Experimental results

Fe (Fm-3m, γ (fcc), for Cr) was studied experimentally, and its diffusion prefactor D0 equals 2.2 cm²/s.
Al (for Al) was studied experimentally, and its diffusion prefactor D0 equals 0.14 cm²/s.
Zn (P63/mmc, hcp, bulk self-diffusion, for Zn) was studied experimentally, and its diffusion prefactor D0 equals 0.13 cm²/s.
As measured, Al (Fm-3m, fcc, lattice self-diffusion, for Al) is found to have a diffusion prefactor D0 of 0.047 cm²/s.